Values from experiment

In the laboratory, Co0.75Zn0.25(OH)2 (P-3m1, brucite type) shows a unit cell of a = 3.15 Å, c = 4.66 Å.

According to lab measurements, Mn7Si7O21 (pyroxmangite) has a unit cell of a = 6.72 Å, b = 7.6 Å, c = 17.45 Å.

In the laboratory, Gd6Cu8Ge8 (Gd6Cu8Ge8 type) shows a unit cell of a = 14 Å, b = 6.66 Å, c = 4.22 Å.

In the laboratory, Ba2Al4Si6O20(H2O)8 (edingtonite) shows a unit cell of a = 9.54 Å, b = 9.65 Å, c = 6.5 Å.

According to lab measurements, SiO2 (β-quartz, 848 K) has a unit cell of a = 5 Å, c = 5.46 Å.

According to lab measurements, Mn3O4 (tetragonal spinel) has a unit cell of c = 9.45 Å.

In the laboratory, Yb3Sn2S7 (orthorhombic Pbam) shows a unit cell of a = 11.5 Å, b = 12.58 Å, c = 3.95 Å.

According to lab measurements, LaTiO3 (powder, GdFeO3 type) has a unit cell of a = 5.63 Å, b = 5.61 Å, c = 7.91 Å.

According to lab measurements, Mn3C (cementite type) has a unit cell of a = 5.08 Å, b = 6.77 Å, c = 4.53 Å.

In the laboratory, Pd0.8Rh0.2Te2 (P-3m1, polycrystal, CdI2 type) shows a unit cell of a = 4.02 Å, c = 5.16 Å.

In the laboratory, PbBaSrYCu3O7 (polycrystal, Pb2212, tetragonal, quenched into liquid N2) shows a unit cell of a = 3.85 Å, c = 27.48 Å.

In the laboratory, HfCr2 (P63/mmc, C36 (MgNi2 type)) shows a unit cell of a = 5.06 Å, c = 16.36 Å.